Experimental results

composition	cohesive energy (measured) [kcal/mol]
SrTe	165